Experimental results

- Al2O3 (2p, for Al): core-level binding energy (experimental) 74.39 eV
- Ta (4p3/2, for Ta): core-level binding energy (experimental) 400.9 eV